How wide is the band gap in Cr₂O₃? It's 3.4 eV. CoAs₂ possesses a band gap of about 0.35 eV.